The gap is 2.4 eV for Y6Si2.5S14 and 5.25 eV for Ba3Si6O12N2.